Experimental results

By experiment, one obtains for NSSb2F11 (P21/c, bridging F, for Sb-F) a bond length of 2.03 Å.
By experiment, one obtains for Na3H5(SeO4)4 (HSeO4 group, O coordinated by 2 metals only, for Se-O) a bond length of 1.611 Å.
By experiment, one obtains for YF3 (YF3 type, single value for 9-fold coordination, for Y-F) a bond length of 2.32 Å.
By experiment, one obtains for PbMo6Se8 (shorter intracluster distance, for Mo-Mo) a bond length of 2.697 Å.
Measurements on Er2ZrS5 (average, coordination number 7, for Zr-S) yield a bond length of 2.59 Å.
By experiment, one obtains for Rb(UO2)(NO3)3 (short bond in uranyl group, for U-O) a bond length of 1.78 Å.
By experiment, one obtains for CeB6 (for Ce-B, 100 K) a bond length of 3.0416 Å.
By experiment, one obtains for SnCl2 (PbCl2 type, for Sn-Cl) a bond length of 2.78 Å.